Laboratory data

GaN (n-type, TBCl-etched surface, ideality factor 1.18, with Ni) | measured | Schottky barrier for electrons 1.11 eV
ZnO ((0001) face, low defect density, remote oxygen plasma cleaned, ideality factor 1.2, with Au) | measured | Schottky barrier for electrons 1.2 eV
ZnS (with Al, 300 K) | measured | Schottky barrier for electrons 0.8 eV
SiC (P63mc, 4H, n-type, unannealed contact, with Mo) | measured | Schottky barrier for electrons 1.17 eV
InP (vacuum cleaved, with Au, 300 K) | measured | Schottky barrier for electrons 0.49 eV
Ga2O3 (β, Ni/Au contact, ideality factor 1.28, with Ni, 373 K) | measured | Schottky barrier for electrons 0.94 eV
SiC (4H, approximate value, with Ni) | measured | Schottky barrier for electrons 1.5 eV
Si (8e+18 carriers per cm³, n-type, heavily doped, with Au, 77 K) | measured | Schottky barrier for electrons 0.79 eV
Si (n-type Si, polycrystalline silicide, same on (111) and (100), with NiSi) | measured | Schottky barrier for electrons 0.66 eV
SiC ((0001) face, 6H, n-type, not corrected for image-force lowering, with Au) | measured | Schottky barrier for electrons 1.42 eV
GaAs ((100) face, n-type, with Ag) | measured | Schottky barrier for electrons 0.88 eV
GaN ((0001) face, with Cu) | measured | Schottky barrier for electrons 0.84 eV
ZnO ((000-1) face, hydrogen peroxide treated, ideality factor 1.03, with Pd) | measured | Schottky barrier for electrons 0.83 eV
GaAs (n-type, NH4OH:H2O2:H2O etched (residual oxide 8-10 A), contact annealed at 350 C, with Ni) | measured | Schottky barrier for electrons 0.83 eV
SiC (P63mc, 6H, n-type, with Au, 300 K) | measured | Schottky barrier for electrons 1.12 eV
Si (with ZrSi2) | measured | Schottky barrier for electrons 0.55 eV
GaN (film, (0001) face, Ni/Au contact, unintentionally doped, plasma-etched damaged surface, non-ideal diode, ideality factor 1.79, with Ni, 298 K) | measured | Schottky barrier for electrons 0.66 eV
Si0.785Ge0.2C0.015 (film, 1e+17 carriers per cm³, n-type, RTA-formed contact, with Pt(Si0.785Ge0.2C0.015)) | measured | Schottky barrier for electrons 0.66 eV
SiC (n-type; average where reported values spread, with Ti, 300 K) | measured | Schottky barrier for electrons 1.1 eV
InP ((111) face, n-type, chemically etched surface, with Au, 300 K) | measured | Schottky barrier for electrons 0.45 eV
Si ((111) face, n-type, polycrystalline contact, with W) | measured | Schottky barrier for electrons 0.66 eV
GaAs (n-type; average where reported values spread, with Cu, 300 K) | measured | Schottky barrier for electrons 1.08 eV
ZnO (n-type, with Au) | measured | Schottky barrier for electrons 0.71 eV
Ge (n-type, with W, 300 K) | measured | Schottky barrier for electrons 0.48 eV
SiC (exfoliated graphene contact, hexagonal SiC, with C) | measured | Schottky barrier for electrons 0.85 eV
GaAs (n-type, no Zn treatment, with Al) | measured | Schottky barrier for electrons 0.66 eV
SrTiO3 (Nb-doped, SrO-terminated interface, local barrier, with SrRuO3, 300 K) | measured | Schottky barrier for electrons 1.27 eV
Si (n-type, approximate, with Al) | measured | Schottky barrier for electrons 0.7 eV
GaSb (n-type; average where reported values spread, with Pd, 300 K) | measured | Schottky barrier for electrons 0.6 eV
ZnSe (with Al, 300 K) | measured | Schottky barrier for electrons 0.76 eV
GaAs (n-type, sputtered TaSi2 contact, anneal state unclear, with TaSi2) | measured | Schottky barrier for electrons 0.78 eV
GaN (Ni/Au contact, average over all diodes, ideality factor 1.06, with Ni, 298 K) | measured | Schottky barrier for electrons 0.8 eV